Fe3S4 (greigite) was studied experimentally, and its unit cell equals a = 9.875 Å.
As measured, Mn0.25Li0.75V2O4 (Fd-3m, spinel, composition approximate) is found to have a unit cell of a = 8.32 Å.
KMoP2O7 (NaFeP2O7 (I) type) was studied experimentally, and its unit cell equals a = 7.375 Å, b = 10.348 Å, c = 8.351 Å.
Al4SiO8 (mullite (2:1), orthorhombic) was studied experimentally, and its unit cell equals a = 7.579 Å, b = 7.691 Å, c = 2.888 Å.
As measured, Al2Ce (Fd-3m, C15 (Cu2Mg type)) is found to have a unit cell of a = 8.04 Å.
As measured, CuFeS2 (I-42d, chalcopyrite) is found to have a unit cell of a = 5.281 Å, c = 10.401 Å.
As measured, CsCaBr3 (powder, slightly distorted perovskite) is found to have a unit cell of a = 5.78 Å, c = 5.72 Å.
As measured, BaCuTe2O7 is found to have a unit cell of a = 5.487 Å, b = 15.412 Å, c = 7.207 Å.